Measured properties

Cu0.228Pd0.772 (15 wt% Cu, 300 K) was studied experimentally, and its resistivity equals 37 μΩ cm. As measured, Th (Fm-3m, A1, 273 K) is found to have a resistivity of 12 μΩ cm. Au (99.9% Au, 298 K) was studied experimentally, and its resistivity equals 2.4 μΩ cm. Cu (polycrystal, 100 K) was studied experimentally, and its resistivity equals 0.35 μΩ cm.